Measurements on Dy (total, at twice the Debye temperature) yield a thermal conductivity of 11 W/(m K).
By experiment, one obtains for Cu (commercial-purity C1100) a thermal conductivity of 400 W/(m K).
By experiment, one obtains for SiO2 (amorphous, 300 K) a thermal conductivity of 1.4 W/(m K).
By experiment, one obtains for Ru a thermal conductivity of 106 W/(m K).
Measurements on Al (99.5% commercial purity, 293 K) yield a thermal conductivity of 221 W/(m K).
By experiment, one obtains for VAl3 a thermal conductivity of 24 W/(m K).
By experiment, one obtains for U0.8Pu0.2O2 (2000 K) a thermal conductivity of 2.4 W/(m K).
By experiment, one obtains for TiB2 (ceramic, thermite-sintered, 99% dense, 0.58 wt% O, 298 K) a thermal conductivity of 90 W/(m K).
By experiment, one obtains for Al2O3 (α, 298 K) a thermal conductivity of 38 W/(m K).
Measurements on LaB6 (cubic) yield a thermal conductivity of 48 W/(m K).
Measurements on PuO2 (1033 K) yield a thermal conductivity of 2.7 W/(m K).
By experiment, one obtains for Ir (100 K) a thermal conductivity of 172 W/(m K).
By experiment, one obtains for Bi2Se3 (polycrystal, lattice part, 300 K) a thermal conductivity of 1.1 W/(m K).
By experiment, one obtains for BeO (293 K) a thermal conductivity of 302 W/(m K).
Measurements on (Hf0.2Zr0.2Ce0.2Y0.2Yb0.2)O2 yield a thermal conductivity of 2.2 W/(m K).
By experiment, one obtains for ZrCoSb (half-Heusler, lattice part, undoped, 298 K) a thermal conductivity of 19 W/(m K).